- TlBr (cubic): density (lab-measured) 7.45 g/cm³
- La2S3: density (lab-measured) 4.93 g/cm³
- USi2 (β, hexagonal, X-ray density): density (lab-measured) 9.25 g/cm³
- Ca10(SiO4)3(SO4)3(OH)2 (hydroxylellestadite, hexagonal): density (lab-measured) 3.07 g/cm³
- (NH4)2SO3(H2O) (listed as specific gravity): density (lab-measured) 1.41 g/cm³
- NaCl (Fm-3m, halite, specific gravity of mineral): density (lab-measured) 2.1 g/cm³
- BiSI: density (lab-measured) 6.75 g/cm³
- Hg (solid): density (lab-measured) 14.2 g/cm³
- Gd2(MoO4)3(H2O)4 (powder): density (lab-measured) 4.13 g/cm³
- HgTe (4 K): density (lab-measured) 8.1 g/cm³
- KI (Fm-3m, NaCl type): density (lab-measured) 3.114 g/cm³
- V (initial density of shock-compression samples): density (lab-measured) 6.1 g/cm³
- MgPdCl6(H2O)6: density (lab-measured) 2.12 g/cm³
- CoCO3 (spherocobaltite, 299 K): density (lab-measured) 4.214 g/cm³
- Cr (bcc): density (lab-measured) 7.21 g/cm³
- Pb2Cu(CrO4)(AsO4)(OH) (fornacite): density (lab-measured) 6.27 g/cm³